[experimental] Au (self-diffusion, for Au, 994 to 1239 K): diffusion prefactor D0 = 0.02 cm²/s
[experimental] Zr (α, for Cu, in the basal plane, 888 to 1132 K): diffusion prefactor D0 = 0.4 cm²/s
[experimental] Fe (austenite (γ, fcc), for N): diffusion prefactor D0 = 0.91 cm²/s
[experimental] Ti (Im-3m, β, above about 1200 C, for Sn): diffusion prefactor D0 = 9.5 cm²/s
[experimental] NiCr2O4 (spinel, for Ni): diffusion prefactor D0 = 0.85 cm²/s
[experimental] CaFe2O4 (for Fe, 1073 to 1473 K): diffusion prefactor D0 = 0.4 cm²/s
[experimental] InSb (for Te, 573 to 773 K): diffusion prefactor D0 = 1.7e-07 cm²/s
[experimental] Fe0.504Co0.496 (bcc, for Co, 1023 to 1123 K): diffusion prefactor D0 = 0.0659 cm²/s
[experimental] Zr (β, chemical diffusion, for C, 1173 to 1533 K): diffusion prefactor D0 = 0.0048 cm²/s
[experimental] Al0.9727Cu0.0069Zn0.0204 (polycrystal, for Zn, 714 to 854 K): diffusion prefactor D0 = 0.2 cm²/s
[experimental] Si (for H, 1363 to 1473 K): diffusion prefactor D0 = 0.0094 cm²/s
[experimental] Na (Im-3m, A2, representative literature value, for Na): diffusion prefactor D0 = 0.25 cm²/s
[experimental] Fe (Fm-3m, γ (fcc), for C): diffusion prefactor D0 = 0.67 cm²/s
[experimental] Nb0.32U0.68 (γ, chemical interdiffusion, for Nb, 1348 to 1573 K): diffusion prefactor D0 = 1.94 cm²/s
[experimental] CuI (β and α, above 370 C, one fit across both phases, for I): diffusion prefactor D0 = 7.5 cm²/s
[experimental] Ti (Im-3m, β, for Nb, 1673 to 1923 K): diffusion prefactor D0 = 0.78 cm²/s
[experimental] V (bcc, dilute limit, higher of two temperature ranges, for H): diffusion prefactor D0 = 0.00089 cm²/s
[experimental] PbS (Pb excess 1e18 per cm3, for Pb, 773 to 1073 K): diffusion prefactor D0 = 8.6e-05 cm²/s
[experimental] W (Im-3m, bcc, volume diffusion, for Th): diffusion prefactor D0 = 1 cm²/s
[experimental] SiO2 (amorphous, for D2, 407 to 417 K): diffusion prefactor D0 = 0.00079 cm²/s
[experimental] Nb (polycrystal, for Nb, 2073 to 2273 K): diffusion prefactor D0 = 0.91 cm²/s
[experimental] Ti (Im-3m, polycrystal, β, lower-energy term of two listed, for Nb, 1273 to 1873 K): diffusion prefactor D0 = 0.005 cm²/s
[experimental] Ag0.524Zn0.476 (polycrystal, for Ag, 673 to 883 K): diffusion prefactor D0 = 0.00455 cm²/s
[experimental] Si (intrinsic Si, singly negative vacancy component, for P): diffusion prefactor D0 = 4.44 cm²/s